compound	unit cell (measured)
Pd (Fm-3m, fcc)	a = 3.879 Å
TmGaO3 (orthorhombic perovskite-like)	a = 5.224 Å, b = 5.515 Å, c = 7.505 Å
LiEuO2 (α, monoclinic)	a = 5.681 Å, b = 5.989 Å, c = 5.622 Å
UPd2Ga3 (P63/mmc, BaB2Pt3 type)	a = 5.301 Å, c = 8.511 Å
MgO (face centered cubic)	a = 4.2 Å
Na5LuSi4O12 (R32)	a = 21.926 Å, c = 12.556 Å
Zr (BCC, above 862 C)	a = 3.609 Å
H3PO4(H2O)0.5 (monoclinic)	a = 7.92 Å, b = 12.99 Å, c = 7.47 Å
Ho3Ni13B2 (P6/mmm, 298 K)	a = 4.943 Å, c = 10.9 Å
MgC(Ni0.9Fe0.1)3 (powder, cubic MgCNi3 type, 298 K)	a = 3.817 Å
NiTiF6 (R-3c, VF3 type)	a = 5.15 Å, c = 13.39 Å
SrGeOS2 (orthorhombic)	c = 12.098 Å
La1.2Ba1.8CuO4.88 (P4/mbm, powder, tetragonal La2BaCuO5 type)	a = 6.946 Å, c = 5.871 Å
Rb (4.2 K)	a = 5.585 Å
YbNi2 (Fd-3m, MgCu2 type (C15))	a = 7.099 Å
MnVO3 (triclinic ilmenite (phase I))	a = 5.072 Å, b = 5.55 Å, c = 5.023 Å
La1.85Sr0.15CuO4 (low-temperature orthorhombic, Bmab setting, 7 K)	a = 5.324 Å, b = 5.348 Å, c = 13.2 Å
NiNa3P3O10(H2O)12	a = 15.01 Å, b = 9.208 Å, c = 14.71 Å
Ag2S (tetragonal)	c = 4.77 Å
HfC1.0 (298 K)	a = 4.639 Å
TmS	a = 5.42 Å
SrVO3 (Pm-3m, powder, perovskite)	a = 3.841 Å
FeS (P4/nmm, mackinawite, listed as Fe(1+x)S)	a = 3.674 Å, c = 5.033 Å
Al5Co2 (P63/mmc)	a = 7.672 Å, c = 7.605 Å